| composition | optical gap [eV], experimental |
|---|---|
| ZnO (film, direct, mean of over 120 films, Tauc plot) | 3.27 |
| GaN (film, as-grown 2 um epilayer on sapphire, sample A6U, optical transmission) | 3.38 |
| MnTe (B8) | 1.3 |
| Cu2O (film, SILAR film, bath pH 3.45, 729 nm thick) | 2.1 |
| BaSnO3 (perovskite) | 3.1 |
| GaP | 2.34 |
| Zn0.92Co0.08O (film, 196 nm thick film, Tauc plot) | 3.33 |
| SiC (F-43m, 3C, excitonic gap, 0 K) | 2.39 |
| WS2 (monolayer, 1s A exciton peak, exfoliated monolayer on SiO2/Si, reflectance contrast and photoluminescence, 298 K) | 2.01 |
| B0.71H0.29 (amorphous, film, a-B:H, 29 at% H) | 1.95 |
| SnO2 (bulk) | 3.62 |
| La0.8Ca0.2Cr0.9Co0.1O3 (direct, UV-vis absorption) | 2.45 |
| ZnS (film, direct transition, approximate, annealed in air up to 500 C, Tauc plot) | 3.8 |
| ZnO (film, nanocrystalline, ultrasonic spray pyrolysis) | 3.43 |
| Na0.76K0.04Ba0.2Nb0.72Sb0.08Ti0.2O3 (ceramic, direct-gap Tauc extrapolation, UV-visible Tauc plot) | 3.24 |
| Ag2Ga2SiSe6 (300 K) | 1.96 |